Measured properties

composition, source, static permittivity
"PbTiO3 (film, at 1 kHz, 2 mol% Nb doped, (001) oriented, along c)", experimental, 200
"Ba3MgTa2O9 (ceramic, perovskite, microwave frequency, sol-gel route)", experimental, 24.3
S (289 K), experimental, 4.2
ZnS (sphalerite), experimental, 7.8
"CaCO3 (aragonite, at 400 MHz, along a)", experimental, 9.8
CuI (γ), experimental, 6.5
"Na0.5Bi4.5Ti4O15 (at 1 kHz, 0.5 wt% CeO2 added)", experimental, 146
"Ag3AsS3 (proustite, clamped, constant strain, along c)", experimental, 20.2